Laboratory data

composition	saturation magnetisation (measured) [T]
Fe (Im-3m, bcc, spontaneous, 300 K)	2.2
Bi0.85Gd0.15FeO3 (film, weak ferromagnetism, from M-H loop)	0.03
BaCo1.2Ti1.2Fe9.6O19 (ceramic, M-type hexaferrite, sintered with 3 wt% Bi2O3 and 0.50 wt% Nb2O5, 4.65% porosity)	0.31
Ba4Zn1.6Co0.4Fe36O60 (polycrystal, U-type hexaferrite)	0.34